Reported measurements

By experiment, one obtains for Gd2Fe14B (tetragonal) a Curie temperature of 386 °C.
Measurements on Pt3Co (Pm-3m, L12, ordered) yield a Curie temperature of 12 °C.
Measurements on Mn1.03Fe1.95O4 yield a Curie temperature of 300 °C.
Measurements on MgFe2O4 (spinel, 0.09 Mg on A sites) yield a Curie temperature of 410 °C.
By experiment, one obtains for Fe72.5Ga27.5 (Fm-3m, DO3, approximate) a Curie temperature of 450 °C.
Measurements on Mg0.9Mn0.1Fe1.6O3.4 (nominal oxygen content) yield a Curie temperature of 290 °C.
Measurements on Li0.4Zn0.2Fe2.4O4 (ceramic, nominal composition, fired at 975 C) yield a Curie temperature of 470 °C.
Measurements on MnBi (quenched high-temperature phase, disordered NiAs type) yield a Curie temperature of 180 °C.
By experiment, one obtains for MgGa0.2Fe1.8O4 (Fd-3m, polycrystal, spinel, slowly cooled) a Curie temperature of 322 °C.
By experiment, one obtains for Co62Fe4Ni4Si10B20 (amorphous) a Curie temperature of 207 °C.
Measurements on LaFe10.985Co0.915Si1.1B0.2 yield a Curie temperature of 20 °C.
By experiment, one obtains for Fe0.92Ge0.08 (α solid solution, heat treated at 1000 C) a Curie temperature of 735 °C.
By experiment, one obtains for Fe0.661Ni0.339 (fcc, approximate) a Curie temperature of 200 °C.
Measurements on BaFe12O19 (approximate value) yield a Curie temperature of 450 °C.
By experiment, one obtains for Mn3.352Cr0.648N0.838 (powder, perovskite type) a Curie temperature of 503 °C.
Measurements on Mg0.95Mn0.19Fe1.86O4 (ceramic) yield a Curie temperature of 346 °C.
Measurements on Fe3O4 (Fd-3m, inverse spinel, approximate) yield a Curie temperature of 600 °C.
By experiment, one obtains for Ni0.5Fe0.5 (nominal 50% Ni) a Curie temperature of 470 °C.
Measurements on Fe2O3 (maghemite (γ), cubic inverse spinel with vacancies, approximate; converts to hematite on heating) yield a Curie temperature of 645 °C.
Measurements on Ni0.9875Fe0.0125 (polycrystal) yield a Curie temperature of 364 °C.
Measurements on Fe0.51Ni0.49 (50% Ni, taken as weight percent) yield a Curie temperature of 500 °C.
By experiment, one obtains for Mg1.0933Fe1.86V0.0467O4 (Fd-3m, ceramic, spinel, quenched from 900 C) a Curie temperature of 276 °C.
Measurements on MgFe2O4 (Fd-3m, ceramic, spinel, slowly cooled at 10 C/h) yield a Curie temperature of 375 °C.
By experiment, one obtains for BaFe12O19 (ceramic, sintered hexagonal ferrite magnet) a Curie temperature of 450 °C.
Measurements on Sm2Fe17N2.94 (R-3m, Th2Zn17 type) yield a Curie temperature of 473 °C.
By experiment, one obtains for Ni0.776Fe0.224 (nominal 78.5% Ni by weight, quenched from 600 C) a Curie temperature of 600 °C.
By experiment, one obtains for Ni0.4Fe2.6O4 (Fd-3m, spinel) a Curie temperature of 575 °C.
Measurements on Fe (α) yield a Curie temperature of 756 °C.
Measurements on Mn0.62Zn0.38Fe2O4 (ceramic) yield a Curie temperature of 150 °C.
By experiment, one obtains for MnBi (disordered NiIn2 type, metastable quenched phase, extrapolated to zero pressure) a Curie temperature of 200 °C.
By experiment, one obtains for NiFe1.5In0.5O4 (slowly cooled from 1400 C) a Curie temperature of 325 °C.
Measurements on Sm0.6Zr0.4Fe10Si2 (I4/mmm, ThMn12 type, nominal composition) yield a Curie temperature of 302 °C.